Experimental results

By experiment, one obtains for FeAl2(PO4)2(OH)3(H2O)5 (P-1, at 589 nm, ferrivauxite, greatest principal value) a refractive index of 1.596.